Laboratory data

YSiO2N (hexagonal K-phase, wollastonite type, approximate) | measured | melting point 1900 °C
Ag0.798Pd0.202 (melting point or solidus) | measured | melting point 1070 °C
W (bcc) | measured | melting point 3423 °C
Al4C3 (decomposes) | measured | melting point 2230 °C
KI | measured | melting point 683 °C
Ti3O5 (incongruent) | measured | melting point 1774 °C
PH3 | measured | melting point -133 °C
Ag (>99% pure) | measured | melting point 961 °C
SO2Cl2 | measured | melting point -54.1 °C
CsSrF3 (incongruent) | measured | melting point 927 °C
Gd3Sc2Al3O12 (garnet, Cr-doped) | measured | melting point 1815 °C
MgI2 (P-3m1, CdI2 type) | measured | melting point 650 °C